compound & method & elastic constant C11 [GPa] \\
\hline
InSb (cubic) & experiment & 65 \\
TiC0.91 (298 K) & experiment & 514 \\
ZnS (cubic, constant E, 298 K) & experiment & 105 \\
ZnS (F-43m, zincblende) & experiment & 101 \\